Experiment gives NaCl (from Ag vacuum threshold minus Ag contact barrier) an electron affinity of 0.5 eV.
Experiments find that MoO3 (film) has an electron affinity of 6.7 eV.
Experiment gives SnTe (8e+20 carriers per cm³, from Al-Al2O3-SnTe junction) an electron affinity of 4.2 eV.
Experiments find that ZnTe (zincblende) has an electron affinity of 3.53 eV.
Experiment gives ZnS (300 K) an electron affinity of 3.82 eV.
Experiment gives Rb3Sb (cubic, p-type) an electron affinity of 1.2 eV.
Experiment gives Si an electron affinity of 3.92 eV.
Experiments find that Te (hexagonal) has an electron affinity of 4.44 eV.
Experiments find that Mg3Sb2 has an electron affinity of 3 eV.
Experiments find that CuInSe2 (p-type) has an electron affinity of 4.35 eV.
Experiments find that AlSb (F-43m, zincblende) has an electron affinity of 3.53 eV.
Experiment gives C (diamond, hydrogen-terminated surface) an electron affinity of -1.2 eV.